Laboratory data

AgAsS2 (at 589 nm, smithite, uncertainty 0.09, strongly birefringent) by measurement -> refractive index 3.27